Reported measurements

In the laboratory, GaSb (along [100]) shows a hole mass of 0.26 m_e.
According to lab measurements, Ga0.5In0.5Sb (polycrystal, 2.8e+18 carriers per cm³, p-type, 300 K) has a hole mass of 0.23 m_e.
In the laboratory, InSb (split-off) shows a hole mass of 0.11 m_e.
In the laboratory, ZnO (P63mc, wurtzite, A valence band, in the basal plane) shows a hole mass of 0.45 m_e.
According to lab measurements, GaAs (zincblende, light holes) has a hole mass of 0.076 m_e.
In the laboratory, SiC (3C, light holes) shows a hole mass of 0.45 m_e.
In the laboratory, InAs (zinc blende) shows a hole mass of 0.33 m_e.
In the laboratory, Ge (conductivity mass, light holes, 4 K) shows a hole mass of 0.0437 m_e.
In the laboratory, GaSb (298 K) shows a hole mass of 0.44 m_e.
In the laboratory, HgTe (F-43m, zincblende, heavy holes) shows a hole mass of 0.3 m_e.
In the laboratory, GaN (P63mc, wurtzite, transport (conductivity) mass, 298 K) shows a hole mass of 0.8 m_e.
In the laboratory, CdSe (P63mc, wurtzite, density-of-states, valence band v1) shows a hole mass of 0.63 m_e.
In the laboratory, PbTe (single valley, L-point maximum, transverse, 298 K) shows a hole mass of 0.02 m_e.
According to lab measurements, Si (mean effective mass) has a hole mass of 0.56 m_e.
According to lab measurements, GaN (average over x, y, z directions, 300 K) has a hole mass of 0.6 m_e.
In the laboratory, PbSe (Fm-3m, rock-salt, longitudinal) shows a hole mass of 0.0655 m_e.